- Si (double donor, +/2+, isolated tetrahedral, 1s(A1) ground state, for S): defect level below the conduction band (experimental) 613.5 meV